Reported measurements

- Si (4e+15 carriers per cm³, p-type, B-doped, 273 K): thermal conductivity (lab-measured) 150 W/(m K)
- SiO2 (amorphous, film, thermal oxide, 500 nm thick, 300 K): thermal conductivity (lab-measured) 1.32 W/(m K)
- U (300 K): thermal conductivity (lab-measured) 27.7 W/(m K)
- BeO (P63mc, ceramic, wurtzite, 1273 K): thermal conductivity (lab-measured) 21 W/(m K)
- Ni0.889Cr0.111 (nominal binary alloy, composition converted from weight %, 293 K): thermal conductivity (lab-measured) 17.4 W/(m K)
- Al2O3 (ceramic, 99% alumina, typical engineering value): thermal conductivity (lab-measured) 25 W/(m K)
- Bi0.7Sb1.3Te3 (film, across film plane, 1250 nm thick PLD film, 298 K): thermal conductivity (lab-measured) 1 W/(m K)
- Ti (polycrystal, 673 K): thermal conductivity (lab-measured) 19 W/(m K)
- NaBr (sample pressed at 8000 atm, 273 K): thermal conductivity (lab-measured) 2.5 W/(m K)
- NaCl (195 K): thermal conductivity (lab-measured) 10.44 W/(m K)
- Si3N4 (P63, β, along [100]): thermal conductivity (lab-measured) 68 W/(m K)
- CrSi2 (298 K): thermal conductivity (lab-measured) 7.95 W/(m K)